Values from experiment

MnO(OH) (at 671 nm, manganite, lithium line, greatest principal value) | experimental | refractive index 2.53
Be2SiO4 (rhombohedral, anisotropic) | experimental | refractive index 1.66
ZnO (P63mc, wurtzite, along c) | experimental | refractive index 2.029
Fe6(OH)5(H2O)6(PO4)4 (C2/c, at 589 nm, beraunite, greatest principal value) | experimental | refractive index 1.815
LiIO3 (along c) | experimental | refractive index 1.7168
CaF2 (at 5000 nm) | experimental | refractive index 1.4
KAl2(AlSi3)O10(OH)2 (at 589 nm, muscovite, approximate mean, 298 K) | experimental | refractive index 1.58
Al2O3 (R-3c, at 589 nm, corundum, natural yellow sapphire, Ceylon, along c) | experimental | refractive index 1.761
PbNb4O11 (at 632.8 nm, least principal value) | experimental | refractive index 2.3644
KMgCl3(H2O)6 (at 589 nm, carnallite, greatest principal value) | experimental | refractive index 1.495
CaSO4(H2O)2 (powder, gypsum, typical pigment, single average value) | experimental | refractive index 1.53
Ca1.98Na0.015Al1.985Fe0.94Mn0.02Mg0.025Si3.06O12(OH) (at 589 nm, epidote, natural, greatest principal value) | experimental | refractive index 1.776
KNbO3 (at 532.1 nm, orthorhombic, along a, 298 K) | experimental | refractive index 2.3224
ZnS (at 10600 nm, Raytheon standard grade) | experimental | refractive index 2.192
CeAl3(PO4)2(OH)6 (at 589 nm, florencite, natural mineral, South West Africa, along c) | experimental | refractive index 1.705
CaSO4 (at 589 nm, α-anhydrite III, least principal value) | experimental | refractive index 1.501
Cu (film, at 560 nm, approximate) | experimental | refractive index 0.83
Tl2Mg(SO4)2(H2O)6 (at 589 nm, least principal value) | experimental | refractive index 1.5705
NaNO3 (R-3c, at 397 nm, calcite type, along c, 290 K) | experimental | refractive index 1.344
Pb3(UO2)6H2(PO4)4O4(H2O)12 (Cmcm, at 589 nm, dewindtite, middle principal value) | experimental | refractive index 1.736
ErCl3(H2O)6 (at 589.3 nm, monoclinic, greatest principal value) | experimental | refractive index 1.586
MnSO4(H2O) (at 589 nm, in white light, middle principal value) | experimental | refractive index 1.595
Y3Al5O12 (at 589 nm, garnet) | experimental | refractive index 1.83
Mn7(AsO4)2(OH)8 (P21/c, at 589 nm, allactite, middle principal value) | experimental | refractive index 1.772
Na2Si2O5 (at 589 nm, greatest principal value) | experimental | refractive index 1.508
Al2(PO4)(VO4)(H2O)6 (P2/m, at 589 nm, metaschoderite, greatest principal value) | experimental | refractive index 1.626
Al23O27N5 (ceramic, at 632.8 nm, AlON) | experimental | refractive index 1.78
CaO2 (at 589 nm, tetragonal) | experimental | refractive index 1.895
KNO3 (at 687 nm, orthorhombic, middle principal value) | experimental | refractive index 1.4988
Si (infrared, long-wavelength limit, 300 K) | experimental | refractive index 3.42
BaTiO3 (P4mm, at 632.8 nm, tetragonal, in the basal plane, 291.65 K) | experimental | refractive index 2.416
Na2B4O5(OH)4(H2O)8 (at 589 nm, borax, anisotropic crystal) | experimental | refractive index 1.47